Values from experiment

Si (doubly positive vacancy V++) | experimental | vacancy migration energy 0.33 eV
Ge | experimental | vacancy migration energy 0.3 eV
KCl (for K) | experimental | vacancy migration energy 0.67 eV
Au (single vacancy, from self-diffusion and thermal expansion data) | experimental | vacancy migration energy 0.89 eV
LiBr (for Li, 543 to 813 K) | experimental | vacancy migration energy 0.39 eV
Fe | experimental | vacancy migration energy 0.55 eV
Ce0.8Sm0.2O1.9 (activation energy of oxygen vacancy diffusion within single grains, for O, 253 to 433 K) | experimental | vacancy migration energy 1.27 eV
Mo (bcc) | experimental | vacancy migration energy 1.62 eV